Experimental results

[measured] Pt5Se4: formation enthalpy = -241.67 kJ/mol